Values from experiment

composition	Schottky defect formation energy (experimental) [eV]
NaCl (Fm-3m, NaCl-structure)	2.44
LiF (NaCl type)	2.5
NaI	2.02